Experimental results

By experiment, one obtains for Na0.5Ni0.25Mn0.75O2 (ceramic, P2, 3-4% electronic contribution to conductivity at 300 C, for Na) an activation energy of ionic conduction of 26 kJ/mol.